Laboratory data

[measured] NaBr (Fm-3m, NaCl type): zone-centre TO phonon = 135 cm⁻¹
[measured] ZnO (P63mc, film, wurtzite, A1, approximate, seen in 3-12 at.% Co-doped nanocrystalline layers): zone-centre TO phonon = 380 cm⁻¹
[measured] KBr (300 K): zone-centre TO phonon = 114 cm⁻¹
[measured] AgF: zone-centre TO phonon = 170 cm⁻¹
[measured] CsCl (Pm-3m, CsCl type): zone-centre TO phonon = 100 cm⁻¹
[measured] RbCl (Fm-3m, NaCl type): zone-centre TO phonon = 116 cm⁻¹
[measured] PbTe (1.2 K): zone-centre TO phonon = 18 cm⁻¹
[measured] ZnO (P63mc, wurtzite, E1, in the basal plane, 298 K): zone-centre TO phonon = 407 cm⁻¹